Reported measurements

compound & method & transverse speed of sound [km/s] \\
\hline
Pb5Ge3O11 (trigonal, Hill average of single-crystal constants, adiabatic, 298 K) & experiment & 1.806 \\
NH4H2PO4 (tetragonal, polarised along [010], along [100], 293 K) & experiment & 1.83 \\
Cu (298 K) & experiment & 2.27 \\
Fe2.28Mg0.63Ca0.09Al2Si3O12 (Ia-3d, garnet, displacement [1-10], along [110]) & experiment & 4.825 \\
CsAl(SO4)2(H2O)12 (Hill average of single-crystal constants, 298 K) & experiment & 2.024 \\
HIO3 (α, polarised along b, along a) & experiment & 1.84 \\
CaSO4 (anhydrite, isotropic polycrystalline average) & experiment & 3.13 \\
AlPO4 (berlinite, quasi-shear, polarised along [001], along [100], 293 K) & experiment & 4.337 \\
Mn1.65Fe1.305Mg0.006Ca0.039Al2Si3O12 (Ia-3d, polycrystal, garnet, Hill average from single-crystal data) & experiment & 4.77 \\
NaAlSi2O6 (jadeite (pyroxene)) & experiment & 5.03 \\
Be (293 K) & experiment & 8.85 \\
KCoF3 (Pm-3m, perovskite, Hill average of measured single-crystal constants, 298 K) & experiment & 3.108 \\